| composition | refractive index, measured |
|---|---|
| RbH2PO4 (at 750 nm, tetragonal, along c) | 1.5 |
| Na2Fe(SO4)2(OH)(H2O)3 (Pnma, at 589 nm, sideronatrite, middle principal value) | 1.5 |
| Zn5(OH)6(CO3)2 (at 589 nm, hydrozincite, greatest principal value) | 1.7 |
| Cs2SeO4 (at 589 nm, orthorhombic, middle principal value) | 1.6 |
| Pb4Cu4Cl8O4(H2O)5 (at 510 nm, cumengite, in the basal plane) | 2 |
| Na2SiO3 (at 589 nm, orthorhombic, middle principal value) | 1.5 |
| GaAs (at 365 nm) | 3.6 |
| PbCl2 (at 589 nm, cotunnite, middle principal value) | 2.2 |
| SiO2 (amorphous) | 1.4 |
| Na2SO4(H2O)10 (at 589 nm, Glauber's salt) | 1.4 |
| CaFe3Si2O8(OH) (at 589 nm, ilvaite, approximate, least principal value) | 1.9 |
| Al0.83In0.17N (film, at 480 nm, relative to GaN index of 2.41) | 2.2 |
| MgSO3(H2O)6 (R3, at 589 nm, along c) | 1.5 |
| RbFe3(SO4)2(OH)6 (at 589 nm, along c) | 1.7 |
| LiNb0.03Ta0.97O3 (at 800 nm, along c, 293 K) | 2.2 |
| Si (film, evaporated film) | 3.5 |